composition, source, linear thermal expansion coefficient [10⁻⁶/K]
"ZrC (ceramic, mean up to this temperature)", measured, 7.6
"SrHfO3 (polycrystal, orthorhombic perovskite, 300 to 1100 K)", measured, 11.3
"Dy (along a, 400 K)", measured, 5.7
"Te (trigonal, in the basal plane, 100 K)", measured, 26
"Al (polycrystal, 294 to 589 K)", measured, 25.56
"Ag0.809In0.142Cd0.049 (fcc, 673 K)", measured, 22.7
"C (Fd-3m, diamond, natural diamond, 600 K)", measured, 3.2
ZnO (293 to 1273 K), measured, 6.7
"Y3Al5O12 (Ia-3d, garnet, Nd-doped laser crystal, along [111], 273 to 523 K)", measured, 7.8
"Ga2O3 (β, along [001], 650 K)", measured, 8.47
"LiAlSi4O10 (β-spodumene solid solution, 298 to 1273 K)", measured, 0.3
Be (294 to 1033 K), measured, 17.3
"Lu (along c, 293 K)", measured, 20
"Pu (γ, along c, 483 to 583 K)", measured, 84.3
"ThO2 (ceramic, porosity 0-5%, 293 to 1255 K)", measured, 9
U (300 K), measured, 15.2
"Pu (α, 313 to 348 K)", measured, 48.4
"ZnS (cubic, 100 K)", measured, 1.72
"Ti (α, 1156 K)", measured, 11.8
Cu0.71Zn0.29, measured, 18
Zn (293 K), measured, 28
"Mn (γ, 300 K)", measured, 15.1
"W (Im-3m, bcc, 298 to 773 K)", measured, 4.52
"Ru (P63/mmc, hcp)", measured, 6.4